Laboratory data

| formula | interstitial migration energy [kJ/mol], measured |
|---|---|
| Nb (Snoek relaxation activation energy, 0.018% N, for N) | 145.6 |
| Nb (Snoek relaxation activation energy, 0.014% C, for C) | 139.3 |